Measured properties

composition	elastic constant C11 (measured) [GPa]
SrTiO3 (cubic)	335